Reported measurements

formula, source, density [g/cm³]
"Mo2Ni6P3 (orthorhombic, directly measured density)", measured, 7.6
"Ni2SiO4 (Pnma, liebenbergite (olivine), synthetic)", measured, 4.9
"SbNb0.83Ta0.17O4 (stibiocolumbite, natural mineral, Ta:Nb = 1:4.8)", measured, 6
"Tl2SiSe3 (triclinic, X-ray density)", measured, 6.5
"Cr23C6 (cubic, theoretical density)", measured, 7
"Cu0.706Zn0.294 (α (fcc), 70-30 brass by weight, 298 K)", measured, 8.5
Yb (298 K), measured, 7
"CuGdPbSe3 (orthorhombic, calculated from X-ray cell)", measured, 7.5
NaBO2(H2O)4 (298 K), measured, 1.7
"Al2O3 (R-3c, corundum structure)", measured, 3.9
ZnMn2O4 (hetaerolite), measured, 5.2
"ThCl4 (tetragonal, 298 K)", measured, 4.6